Values from experiment

Experiment gives AlCuY (P-62m, Fe2P type) a unit cell of a = 7.04 Å, c = 4.03 Å. Experiment gives PdSc (Pm-3m, CsCl type) a unit cell of a = 3.28 Å. Experiments find that KAl2BSi3O10(OH)2 (boromuscovite-1M) has a unit cell of a = 5.08 Å, b = 8.78 Å, c = 10.06 Å. Experiment gives Pb182Ag45Cu20As117S390 (lengenbachite, Q and H components, misfit layer structure) a unit cell of a = 36.89 Å. Experiment gives Al6Si2O13 (mullite) a unit cell of a = 7.54 Å, b = 7.69 Å, c = 2.89 Å. Experiment gives Ca10(PO4)6CO3(H2O) (carbonate-apatite, hexagonal) a unit cell of a = 9.44 Å, c = 6.88 Å. Experiment gives Mn3C (orthorhombic) a unit cell of a = 5.08 Å, b = 6.77 Å, c = 4.53 Å. Experiments find that Eu2O2I has a unit cell of a = 12.57 Å, b = 4.09 Å, c = 9.76 Å.